Reported measurements

By experiment, one obtains for GaSe a density of 5 g/cm³.
By experiment, one obtains for B (printed as relative density) a density of 2.35 g/cm³.
By experiment, one obtains for Fe3S4 (greigite) a density of 4.079 g/cm³.
By experiment, one obtains for Fe2(SO4)3 (R-3) a density of 3.097 g/cm³.
By experiment, one obtains for NdB6 (cubic) a density of 4.95 g/cm³.
Measurements on GdCo3 yield a density of 9.26 g/cm³.
Measurements on CoIn2 (Fddd, CuMg2 type) yield a density of 8.68 g/cm³.
By experiment, one obtains for AlCl3 (hexagonal, fused, 298 K) a density of 2.44 g/cm³.